Reported measurements

Tl2Ba2CaCu2O8 (Tl-2212, in the basal plane, 298 K) by measurement -> thermal conductivity 1.5 W/(m K)
BN (h-BN, in the basal plane, 298 K) by measurement -> thermal conductivity 390 W/(m K)
LiYF4 (I41/a, scheelite, undoped, along c) by measurement -> thermal conductivity 7.2 W/(m K)
AlP (zincblende, 298 K) by measurement -> thermal conductivity 90 W/(m K)
CaO (ceramic, 1073 K) by measurement -> thermal conductivity 8 W/(m K)
BeO (ceramic, density 2.92 g/cm3, 298 K) by measurement -> thermal conductivity 286 W/(m K)
ZrSiO4 (ceramic, zircon, corrected to zero porosity, 1473 K) by measurement -> thermal conductivity 3.9 W/(m K)
Fe (ingot iron) by measurement -> thermal conductivity 70 W/(m K)
Fe (473 K) by measurement -> thermal conductivity 62 W/(m K)
KAl2(AlSi3O10)(OH)2 (muscovite, parallel to the lamellae, in the basal plane) by measurement -> thermal conductivity 5.1 W/(m K)
MgAl2O4 (Fd-3m, spinel, 298 K) by measurement -> thermal conductivity 25 W/(m K)
ThC (0.25% free carbon, 298 K) by measurement -> thermal conductivity 29 W/(m K)
Si3N4 (ceramic, hot pressed) by measurement -> thermal conductivity 19 W/(m K)
SiO2 (amorphous, vitreous silica, approximate, 223 K) by measurement -> thermal conductivity 1.2 W/(m K)
Zr0.84Y0.16O1.92 (477.6 K) by measurement -> thermal conductivity 1.5 W/(m K)
Pt (polycrystal, 100 K) by measurement -> thermal conductivity 77 W/(m K)